| compound | unit cell, experimental |
|---|---|
| Tm3Al5O12 (Ia-3d, garnet) | a = 11.957 Å |
| PtO2 | a = 3.08 Å, c = 4.19 Å |
| CeVO3 (perovskite) | a = 3.9 Å |
| K2SrFe(NO2)6 | a = 10.32 Å |
| Na3Mg(CO3)2Br (Fd-3, northupite type) | a = 14.2 Å |
| Hg5In2Te8 (F-43m, annealed, 300 K) | a = 12.661 Å |
| In2Zn7O10 (R-3m, (1,7)-type) | a = 3.313 Å, c = 73.62 Å |
| (ZrO2)0.905(Y2O3)0.095 (Fm-3m, cubic fluorite) | a = 5.12 Å |
| Xe (Fm-3m, fcc, 58 K) | a = 6.2 Å |
| Bi1.46Y0.54O3 (Fm-3m, powder, δ, defect fluorite, 1023 K) | a = 5.547 Å |
| Nd0.6Sr0.4Co0.5Fe0.5O3 (powder, orthorhombic GdFeO3-type perovskite, oxygen content 3-delta) | a = 5.411 Å, b = 5.449 Å, c = 7.655 Å |
| KCl (powder, face-centered cubic) | a = 6.29 Å |
| LiCaGaF6 (P-31c, LiCaAlF6 type) | a = 5.1 Å |
| CaMgSi2O6 (diopside) | a = 9.72 Å, b = 8.91 Å, c = 5.25 Å |
| NdScO3 (orthorhombic, Pbnm) | a = 5.586 Å, b = 5.772 Å, c = 8.017 Å |
| Na2.5K0.2Mg3.1Ca4.9Si117.2Al18.8O272(H2O)93 (gottardiite (NES)) | a = 13.698 Å, b = 25.213 Å, c = 22.66 Å |
| FeSO4(H2O)7 (melanterite, 298 K) | a = 14.072 Å, b = 6.503 Å, c = 11.041 Å |
| NdNi4In (F-43m, MgCu4Sn type) | a = 7.118 Å |
| Bi25FeO39 (powder, cubic, secondary phase, calcined at 800 C) | a = 10.172 Å |
| Bi3SmTi3O12 (powder) | a = 5.391 Å, b = 5.394 Å, c = 32.777 Å |
| Ce2Ru3Ge5 (U2Co3Si5 type) | a = 9.919 Å, b = 12.38 Å, c = 5.887 Å |
| Nd3Ba5Cu8O18 | a = 3.922 Å, b = 3.862 Å |
| Th3.6U0.4(PO4)4P2O7 (powder) | a = 12.851 Å, b = 10.41 Å, c = 7.061 Å |
| MoAlP2O9 (P4/ncc) | a = 8.803 Å, c = 8.697 Å |
| Fe3O4 (Fd-3m, inverse spinel) | a = 8.413 Å |
| PbI2 (β, hexagonal) | a = 4.54 Å |
| PtGe (MnP type) | a = 6.088 Å, b = 5.733 Å, c = 3.701 Å |
| BaAmO3 (cubic perovskite) | a = 4.35 Å |
| K0.5La0.5WO4 (I41/a, scheelite) | a = 5.443 Å, c = 12.03 Å |
| Zn2Fe3(AsO4)3(OH)4(H2O)10 (mapimite) | a = 11.415 Å, b = 11.259 Å, c = 8.661 Å |
| W2C (hexagonal close-packed) | a = 2.98 Å, c = 4.71 Å |
| BaCr2Se4 (P6, hexagonal) | a = 22.939 Å, c = 3.629 Å |